- GaAs (acceptor, for Fe, 300 K): defect level above the valence band (measured) 0.59 eV
- Ge (for Mn): defect level above the valence band (measured) 0.16 eV
- Ge (Se+ level, double donor, for Se): defect level above the valence band (measured) 0.22 eV
- GaAs (zone-melted, Cr-doped, for Cr): defect level above the valence band (measured) 0.8 eV
- Si (donor, +/0 transition, for Au): defect level above the valence band (measured) 0.35 eV
- GaN (Fe2+ or Fe3+ related, for Fe): defect level above the valence band (measured) 3 eV
- ZnSe (donor (0/+), substitutional on cation site, for Ni): defect level above the valence band (measured) 0.15 eV
- GaAs (double donor, (+/++) transition, for As antisite (EL2)): defect level above the valence band (measured) 0.54 eV
- GaP (acceptor, thermal ionization energy, for Fe): defect level above the valence band (measured) 0.7 eV
- C (Fd-3m, diamond, acceptor, substitutional, centre of level, for B): defect level above the valence band (measured) 0.4 eV
- GaP (double acceptor (2-/-), substitutional on cation site, for Ni): defect level above the valence band (measured) 1.6 eV
- GaAs0.97N0.03 (film, electron trap, approximate, strained layer on GaAs, for N dimer on As site): defect level above the valence band (measured) 0.8 eV
- GaAs (acceptor, optical ionization energy, for Mn): defect level above the valence band (measured) 0.1 eV
- GaAs (hole trap, attributed to Mo on Ga site, for Mo): defect level above the valence band (measured) 0.92 eV
- SiC (P63mc, 4H, acceptor, for Ga): defect level above the valence band (measured) 0.3 eV
- SiC (R3m, 15R, acceptor, for Al): defect level above the valence band (measured) 0.24 eV
- CdSe (acceptor, for Li): defect level above the valence band (measured) 0.11 eV
- CdS (isoelectronic hole trap on S site, approximate, from thermal quenching of emission, for Te): defect level above the valence band (measured) 0.2 eV
- Ge (hole trap in quenched Ge, for Cu substitutional-interstitial pair): defect level above the valence band (measured) 0.09 eV
- SiC (P63mc, 6H, acceptor, first of two levels, p-type, for Be): defect level above the valence band (measured) 0.42 eV
- C (film, diamond, acceptor, carrier activation energy, homoepitaxial layer, for B): defect level above the valence band (measured) 0.37 eV
- GaAs (acceptor, 0/- transition, Ga site, for Fe): defect level above the valence band (measured) 0.52 eV
- Si (donor, V3(+), planar configuration, p-type, for trivacancy): defect level above the valence band (measured) 0.19 eV
- Si (hole trap in irradiated p-type Si, for divacancy): defect level above the valence band (measured) 0.2 eV